Measured properties

CaF2 was studied experimentally, and its elastic constant C12 equals 45 GPa.
As measured, Ag0.96Au0.04 (294 K) is found to have an elastic constant C12 of 92.66 GPa.
As measured, Zr (298 K) is found to have an elastic constant C12 of 72.8 GPa.
Cu (298 K) was studied experimentally, and its elastic constant C12 equals 123 GPa.
As measured, Gd (hexagonal, 298 K) is found to have an elastic constant C12 of 25.6 GPa.
As measured, CsCl (Pm-3m, CsCl type, 298 K) is found to have an elastic constant C12 of 9 GPa.
Li2B4O7 (298 K) was studied experimentally, and its elastic constant C12 equals 4.6 GPa.
Al2O3 (800 K) was studied experimentally, and its elastic constant C12 equals 162.4 GPa.
As measured, CuCl (300 K) is found to have an elastic constant C12 of 36.2 GPa.
As measured, Ni (298 K) is found to have an elastic constant C12 of 153 GPa.
As measured, Si (Fd-3m, diamond) is found to have an elastic constant C12 of 65 GPa.
As measured, SnTe (298 K) is found to have an elastic constant C12 of 7.5 GPa.
As measured, ZrC0.91 (adiabatic, 298 K) is found to have an elastic constant C12 of 98.7 GPa.
As measured, KI (cubic, 300 K) is found to have an elastic constant C12 of 4.5 GPa.
Al5.1Li3Cu (icosahedral quasicrystal, 298 K) was studied experimentally, and its elastic constant C12 equals 32.5 GPa.
As measured, Na (Im-3m, bcc, 298 K) is found to have an elastic constant C12 of 6.1 GPa.
As measured, Na2SO4 (orthorhombic) is found to have an elastic constant C12 of 30 GPa.
As measured, Fe (298 K) is found to have an elastic constant C12 of 146 GPa.
Bi (R-3m, α-As type) was studied experimentally, and its elastic constant C12 equals 24.5 GPa.
SrF2 (300 K) was studied experimentally, and its elastic constant C12 equals 43.05 GPa.
As measured, GaAs (F-43m, cubic ZnS structure) is found to have an elastic constant C12 of 53.2 GPa.
As measured, Pb is found to have an elastic constant C12 of 39.3 GPa.
TlBr (cubic, 90 K) was studied experimentally, and its elastic constant C12 equals 17.66 GPa.
BaSO4 (barite, 298 K) was studied experimentally, and its elastic constant C12 equals 47.7 GPa.
As measured, Au (cubic, adiabatic, 298 K) is found to have an elastic constant C12 of 162 GPa.
As measured, CdTe (298 K) is found to have an elastic constant C12 of 36.8 GPa.
PbS (galena, 298 K) was studied experimentally, and its elastic constant C12 equals 33 GPa.
As measured, Tb is found to have an elastic constant C12 of 25 GPa.
As measured, KF (cubic, 298 K) is found to have an elastic constant C12 of 15 GPa.
ZrC (Fm-3m, rock salt) was studied experimentally, and its elastic constant C12 equals 99 GPa.
Y (P63/mmc, α, hcp, adiabatic, 300 K) was studied experimentally, and its elastic constant C12 equals 30.58 GPa.
As measured, NaBr (Fm-3m, NaCl type, 298 K) is found to have an elastic constant C12 of 10.6 GPa.